Sc2O3 (ceramic, bcc) by measurement -> density 3.85 g/cm³